formula & method & formation enthalpy [kcal/mol] \\
\hline
Cr2O3 (298 K) & experiment & -268.8 \\
PbO2 (298 K) & experiment & -62.4 \\